Reported measurements

| compound | activation energy of diffusion [kJ/mol], experimental |
|---|---|
| Pt (Fm-3m, fcc, for Pt) | 278 |
| Cu (fcc, for Cu) | 206.3 |
| SiO2 (amorphous, molecular oxygen diffusing, for O2) | 111.9 |
| Fe (Fm-3m, γ, interstitial diffusion, for C) | 134 |